Values from experiment

Pd17Se15 (cubic, Rh17S15 type, sample described as Pd9Se8) | measured | unit cell a = 10.62 Å
Au2AlHf (Fm-3m, powder, Cu2AlMn type, from two-phase alloy of this nominal composition) | measured | unit cell a = 6.55 Å
SiO2 (coesite) | measured | unit cell a = 7.135 Å, b = 12.372 Å, c = 7.174 Å
ZnP4 (P41212) | measured | unit cell a = 5.015 Å, c = 14.54 Å
TbB6 (Pm-3m, CaB6 type) | measured | unit cell a = 4.1 Å
CaAl2(CO3)2(OH)4(H2O)3 (alumohydrocalcite, triclinic cell) | measured | unit cell a = 6.498 Å, b = 14.457 Å, c = 5.678 Å
Ba2CdMnFe2F14 (BaMnGaF7 type) | measured | unit cell a = 13.812 Å, b = 5.372 Å, c = 14.895 Å
HfC0.51 (Fm-3m, NaCl type) | measured | unit cell a = 4.619 Å